Reported measurements

Task: give the experimental result for InP (p-type, with Pd).
Answer: Schottky barrier for holes 0.81 eV

Task: give the experimental result for Si (p-type, with Ag).
Answer: Schottky barrier for holes 0.53 eV